- B (amorphous, film, coating on steel after pulsed electron beam treatment, traces of boron nitride): microindentation hardness (measured) 15.5 GPa